By experiment, one obtains for NiSi (film) a resistivity of 20 μΩ cm. Measurements on In (tetragonal, 293 K) yield a resistivity of 8.37 μΩ cm. By experiment, one obtains for Bi (rhombohedral, 273 K) a resistivity of 106.5 μΩ cm. By experiment, one obtains for Rb (293 K) a resistivity of 12.8 μΩ cm. By experiment, one obtains for Be (600 K) a resistivity of 13.2 μΩ cm. By experiment, one obtains for Au (solid at melting point, 1336 K) a resistivity of 13.68 μΩ cm. By experiment, one obtains for Cu0.5082Au0.4918 (293 K) a resistivity of 14.09 μΩ cm. Measurements on Ti0.948Sn0.052 (polycrystal, quenched from 1300 C, 77.3 K) yield a resistivity of 91.3 μΩ cm.